Researchers measured ZnSiAs2 (I-42d, polycrystal, chalcopyrite, doped with 1 wt% Mn, p-type) and found that its Curie temperature is 325 K. When Ca3Fe3VGeO12 is measured, the Curie temperature is 319 K. Researchers measured HoMn2Ge2 (low-temperature ferromagnetic phase; antiferromagnetic above this) and found that its Curie temperature is 37 K. When Nd2Co7B3 (P6/mmm) is measured, the Curie temperature is 336 K. Researchers measured Cs2CrCl4 (K2NiF4 type, approximate) and found that its Curie temperature is 58 K. Researchers measured CuCr2Se4 and found that its Curie temperature is 432 K. Researchers measured CuCr0.75Rh1.25Se4 (Fd-3m, spinel) and found that its Curie temperature is 190 K. When Sm3Fe5O12 (Ia-3d, garnet, ferrimagnetic ordering, listed as Neel temperature) is measured, the Curie temperature is 560 K. When NiFeAlO4 (Fd-3m, spinel) is measured, the Curie temperature is 325 K. Researchers measured CrSiTe3 (R-3) and found that its Curie temperature is 32 K. Researchers measured Sr2FeMoO6 (approximate value) and found that its Curie temperature is 420 K. Researchers measured Ba2Zn2Fe12O22 (Y-type hexaferrite) and found that its Curie temperature is 392 K.